[experimental] Pb6Sb14S27 (hexagonal): density = 5.16 g/cm³